Reported measurements

Experiment gives Li0.3Ti1.1S2 (Ti3S4 type, hexagonal) a superconducting temperature of 13 K.

Experiment gives Sn1.2Mo6.35S8 (Chevrel phase, nominal composition) a superconducting temperature of 10.4 K.

Experiments find that MgB2 (P6/mmm, film, AlB2 type, end of transition, film grown from decaborane at 400-450 C) has a superconducting temperature of 40 K.

Experiment gives IrSi3Th (I4mm, BaNiSn3 type) a superconducting temperature of 1.75 K.